Experimental results

formula, source, activation energy of diffusion [kJ/mol]
"Ni (polycrystal, for Cu, 1323 to 1633 K)", measured, 258.3
"Fe (polycrystal, for Fe, 1073 to 1573 K)", measured, 236.6
In (for In), measured, 79
"Nb (D/Nb = 0.048, for D)", measured, 12.25